Measured properties

Experiment gives Fe (reported data scattered, for H) a diffusion prefactor D0 of 0.00075 cm²/s.